Experimental results

By experiment, one obtains for GaP ((110) face, n-type, atomically clean surface, with Au, 300 K) a Schottky barrier for electrons of 1.3 eV.
Measurements on CdS (with Pt) yield a Schottky barrier for electrons of 0.88 eV.
Measurements on GaN (1e+16 carriers per cm³, graphene contact, Si-doped n-type, before annealing, with C) yield a Schottky barrier for electrons of 0.74 eV.
By experiment, one obtains for GaAs ((100) face, n-type, air-exposed surface, interface reacted (As-enriched), with Ru) a Schottky barrier for electrons of 0.98 eV.
Measurements on Si (n-type, chemically treated surface, with W) yield a Schottky barrier for electrons of 0.67 eV.
Measurements on SiC (P63mc, (000-1) face, 6H, n-type, C-face, as-deposited contact, with Ti) yield a Schottky barrier for electrons of 1 eV.
By experiment, one obtains for CdTe ((001) face, n-type, laterally homogeneous, image-force lowering not corrected, with Au) a Schottky barrier for electrons of 1.01 eV.
By experiment, one obtains for GaAs (n-type; average where reported values spread, with Ir, 300 K) a Schottky barrier for electrons of 0.91 eV.